Reported measurements

In the laboratory, Mg(PO2Cl2)2(POCl3)2 (P-1, P(1)-Cl(3), POCl3 group, for P-Cl) shows a bond length of 1.948 Å. According to lab measurements, NaNH4SO4(H2O)2 (P212121, lecontite, phase I, Na-O(5), for Na-O, 298 K) has a bond length of 2.404 Å. According to lab measurements, BaSnS2 (mean over 3-coordinate Sn(II), for Sn-S) has a bond length of 2.57 Å. According to lab measurements, Ba2BiDyO6 (Fm-3m, ordered perovskite, for Dy-O) has a bond length of 2.21 Å.